{"formula": "ZnBr2 (tetragonal, 298 K)", "source": "experimental", "formation enthalpy [kJ/mol]": -329.7}
{"formula": "LiBr (cubic, 298 K)", "source": "experimental", "formation enthalpy [kJ/mol]": -350.3}
{"formula": "Ba(H2PO2)2(H2O) (298 K)", "source": "experimental", "formation enthalpy [kJ/mol]": -2059}
{"formula": "Co(NH3)5BrCl2", "source": "experimental", "formation enthalpy [kJ/mol]": -987.4}